Q: What static permittivity has been measured for BeO (ceramic, 99.5% beryllia, at 1 MHz)?
A: 6.9.

Task: give the experimental result for CdS (P63mc, wurtzite, in the basal plane).
Answer: static permittivity 8.99